Laboratory data

composition	superconducting temperature (measured) [K]
Th	1.39
Ti0.56Nb0.44	8.99
Mo6Se7.8S0.2 (polycrystal)	5.65
La1.8Sr0.2CuO4 (polycrystal, diamagnetic onset)	36
CeCu2Si2 (approximate)	0.5
Tl2Ba2CaCu2O8 (oxygen content 8-delta)	100
Ba2TmCu3O7	90
RhBi2	2.75
LuBa2Cu3O7 (orthorhombic YBa2Cu3O7 type, zero resistance, oxygen content 7-y)	88.2
SmFeAsO0.9F0.1 (P4/nmm, polycrystal, LaOFeAs structure, resistive onset; nominal composition, actual F content lower)	55
Sr0.5Sm0.5FFeAs (nominal composition)	56
YS (Fm-3m, NaCl type, 10% vacancies)	1.9